Laboratory data

composition	formation enthalpy (measured) [kcal/mol]
MnI2(H2O)2 (298 K)	-194.5
Na2S3 (298 K)	-103.4
CaO	-145
MgSO3 (298 K)	-241
NbC (Fm-3m, NaCl type, 298 K)	-33.6
Sm2(SO4)3(H2O)8	-1522
HfB2 (298 K)	-80
Sn(OH)2 (298 K)	-136.2
Ti2O3 (II, 298 K)	-367
Li2SiO3 (crystalline, from the elements, 298 K)	-390
Na2SO3 (298 K)	-263.1
ReSi2 (I4/mmm, tetragonal)	-16.6
Hg2SO4	-175
TaSi2 (P6222, CrSi2 type, 298 K)	-26.2
Y2O3 (298 K)	-440
Mn7C3 (298 K)	-19.8
FeS2 (298 K)	-42.4
PrO2 (298 K)	-230.5
Th2S3 (298 K)	-262
MgO	-146
CuMoO4	-226.6
WC (α, 298.15 K)	-9.67
HoI3 (β, 298 K)	-141.7
CaI2 (298 K)	-128.3
P2O5 (M form, from white P, 291 K)	-360
GdH2 (from dissociation pressures)	-46.9
ZrN (298 K)	-82.5
Ta2C (298 K)	-45
NiF2 (P42/mnm, rutile)	-159.5
WCl2 (298 K)	-60
NbBr5 (298 K)	-133
Nd2S3 (298 K)	-284